Experimental results

Q: What melting point has been measured for KNbO3?
A: 1050 °C.